compound	heat capacity (experimental) [J/(mol K)]
SiO2 (amorphous, fused silica, 300 K)	47.4
MgO (from polynomial fit to data, 298.15 K)	36.59
SbI3 (298 K)	97.57
BaF2 (cubic, 274 K)	70.5
Sm2O3 (298 K)	114.5
NiSO4(H2O)6 (α, green, tetragonal, 298 K)	327.9
W	25.71
Nb (Im-3m, bcc, 273 K)	25
P	23.5
LiBr (Fm-3m, B1, 298.15 K)	48.94
Ag (99.9% purity, 293 K)	25.7
Pu	33.4